Measured properties

| compound | band gap [eV], measured |
|---|---|
| CdSe (P63mc, wurtzite, direct, 300 K) | 1.7 |
| GaAs (E0 gap) | 1.5 |
| Al2O3 (film, approximate) | 8.0 |
| ZnO (P63mc, wurtzite, low temperature, A valence band to conduction band) | 3.4 |
| KTaO3 (Pm-3m, perovskite, cubic, first of two analyses, Faraday effect, 286 K) | 3.8 |
| AgInSe2 (I-42d, chalcopyrite, 300 K) | 1.2 |